| formula | unit cell, measured |
|---|---|
| Ca2Sb (tetragonal) | a = 4.69 Å, c = 16.39 Å |
| Nd3Ni10Co3B2 (P6/mmm, 1.5 K) | a = 5.003 Å, c = 10.865 Å |
| Ru2Si3 (tetragonal) | c = 8.954 Å |
| Gd1.1Fe10Mo2 (I4/mmm, polycrystal, ThMn12 type, nominal composition, dominant phase) | a = 8.56 Å, c = 4.8 Å |